ZnS (P63mc, 6H) by measurement -> unit cell a = 3.81 Å, c = 18.69 Å
Ca0.18Mg0.78Fe1.04Si2O6 (low pigeonite, 297 K) by measurement -> unit cell a = 9.71 Å, b = 8.95 Å, c = 5.25 Å
K2Mn(NH2)4 (orthorhombic) by measurement -> unit cell a = 7.02 Å, b = 7.45 Å, c = 26.15 Å
Mn1.80Co0.20Sb (P4/nmm, Cu2Sb type, ferrimagnetic state at exchange inversion temperature, 152 K) by measurement -> unit cell c = 6.43 Å
CuBiS2 (emplectite) by measurement -> unit cell c = 14.54 Å
TaSe2 (δ, rhombohedral) by measurement -> unit cell a = 3.46 Å, c = 37.9 Å
Ce (Im-3m, δ, bcc, high-temperature phase, above 726 C) by measurement -> unit cell a = 4.12 Å
TbMn2 (P63/mmc, MgZn2 type (C14)) by measurement -> unit cell a = 5.39 Å, c = 8.79 Å